{"formula": "CaLa2.7S5.05", "source": "experimental", "density [g/cm³]": 4.61}
{"formula": "Au (given as relative density)", "source": "experimental", "density [g/cm³]": 19.32}
{"formula": "Ca2(B(OH)4)(AsO4) (I-4, cahnite, calculated from X-ray cell)", "source": "experimental", "density [g/cm³]": 3.16}
{"formula": "Zn2B6O11(H2O)3.5 (powder)", "source": "experimental", "density [g/cm³]": 2.67}